Experimental results

By experiment, one obtains for MgF2 (at 5000 nm, Kodak Irtran 1) a refractive index of 1.337.
Measurements on NH4HSO4 (at 589 nm, greatest principal value, 298 K) yield a refractive index of 1.51.
By experiment, one obtains for Ag (at 775 nm) a refractive index of 0.166.
By experiment, one obtains for MnSiO3 (at 589 nm, rhodonite, mean of the principal indices) a refractive index of 1.72.
Measurements on Yb2SiO4 (at 589 nm, greatest principal value) yield a refractive index of 1.8.
Measurements on (CaO)3Al2O3CaSO4(H2O)12 (at 589 nm, pseudo-hexagonal, along c) yield a refractive index of 1.488.
Measurements on Ga0.27In0.73P0.40As0.60 (F-43m, at 1550 nm, zincblende) yield a refractive index of 3.4.
Measurements on LiB3O5 (at 532 nm, along b) yield a refractive index of 1.6212.
Measurements on GaAs (infrared material) yield a refractive index of 3.3.
By experiment, one obtains for NH4H2PO4 (n_infinity, electronic long-wavelength limit, along c) a refractive index of 1.47.
Measurements on CaGa2(GeO4)2 (at 589 nm, greatest principal value) yield a refractive index of 1.711.
By experiment, one obtains for C (at 550 nm, diamond, natural diamond) a refractive index of 2.42.
Measurements on BaMg(CO3)2 (R32, at 589 nm, norsethite, natural, along c) yield a refractive index of 1.515.
Measurements on BaTiO3 (amorphous, film, quasi-amorphous polar film under compressive stress, along in plane, parallel to pulling direction) yield a refractive index of 1.82.
By experiment, one obtains for LiAlSiO4 (at 589 nm, eucryptite, along c) a refractive index of 1.586.
Measurements on Pt (yellow light) yield a refractive index of 2.06.
Measurements on SrTiO3 (at 589 nm, isometric) yield a refractive index of 2.41.
By experiment, one obtains for MnBePO4(OH) (at 589 nm, vayrynenite, greatest principal value) a refractive index of 1.667.
By experiment, one obtains for C (Fd-3m, at 190 nm, diamond) a refractive index of 2.94.
By experiment, one obtains for Fe3(AsO4)2(H2O)8 (at 589 nm, parasymplesite, least principal value) a refractive index of 1.628.
Measurements on BaTiO3 (typical value) yield a refractive index of 2.4.
Measurements on ZnS (P63mc, at 589 nm, wurtzite, lower of two principal indices) yield a refractive index of 2.356.
By experiment, one obtains for Mg2B2O5(H2O) (at 589 nm, ascharite, middle principal value) a refractive index of 1.646.
Measurements on Ca3Al2O6(CaSO4)3(H2O)32.6 (at 589 nm, along c) yield a refractive index of 1.461.
Measurements on NH4HF2 (at 589 nm, orthorhombic, F5_8, least principal value) yield a refractive index of 1.368.
By experiment, one obtains for PbFe3(PO4)(SO4)(OH)6 (at 589 nm, corkite) a refractive index of 1.93.
Measurements on K2SeO4 (at 671 nm, orthorhombic, middle principal value) yield a refractive index of 1.5357.
By experiment, one obtains for SrSO4 (at 589 nm, celestine, middle principal value, 221 K) a refractive index of 1.624.
Measurements on CaHPO4 (P-1, at 589 nm, monetite, middle principal value) yield a refractive index of 1.613.
Measurements on NiSO4(H2O)6 (at 589 nm, retgersite (α)) yield a refractive index of 1.51.
By experiment, one obtains for Bi2Te3 (at 15000 nm) a refractive index of 9.
By experiment, one obtains for BaAl2(PO4)2(OH)2 (at 589 nm, least principal value) a refractive index of 1.672.